As measured, NaZn(OH)3 (equatorial bonds, for Zn-O) is found to have a bond length of 1.98 Å. As measured, Rh2O3 (Pbcn, high-pressure orthorhombic, for Rh-O) is found to have a bond length of 1.986 Å.